Q: What refractive index has been measured for Au (at 650 nm, bulk metal)?
A: 0.19.

Q: What refractive index has been measured for CsH2AsO4 (at 1064 nm, along c, 293 K)?
A: 1.53.

Task: give the experimental result for BaCl2 (at 589 nm, α).
Answer: refractive index 1.73

Task: give the experimental result for NH4Al(SO4)2(H2O)12 (Pa-3, at 431 nm).
Answer: refractive index 1.4692

Task: give the experimental result for SiO2 (amorphous, at 1128.66 nm, 299 K).
Answer: refractive index 1.449

Task: give the experimental result for TlBr (infrared optical material).
Answer: refractive index 2.5

Q: What refractive index has been measured for Sr0.61Ba0.39Nb2O6 (at 514 nm, tungsten bronze, in the basal plane, 298 K)?
A: 2.37.

Q: What refractive index has been measured for Al2SiO5 (sillimanite, average over directions)?
A: 1.65.

Q: What refractive index has been measured for GaAs (at 870 nm, approximate, at band-gap wavelength)?
A: 3.6.

Task: give the experimental result for Na2CaFe5Al2Si6O22(OH)2 (at 589 nm, mboziite, monoclinic amphibole, natural mineral, greatest principal value).
Answer: refractive index 1.715

Task: give the experimental result for LiGaO2 (at 620 nm, least principal value).
Answer: refractive index 1.7311

Task: give the experimental result for Ca3Si2O7 (at 589 nm, rankinite, middle principal value).
Answer: refractive index 1.643

Q: What refractive index has been measured for SiO2 (amorphous, fused quartz, approximate)?
A: 1.47.

Q: What refractive index has been measured for Ca(IO3)2(H2O) (P21/c, at 589 nm, brüggenite, middle principal value)?
A: 1.797.

Q: What refractive index has been measured for Na2Mg(SO4)2(H2O)4 (at 589 nm, middle principal value)?
A: 1.4855.

Q: What refractive index has been measured for HKSi2O5 (at 589 nm, greatest principal value)?
A: 1.535.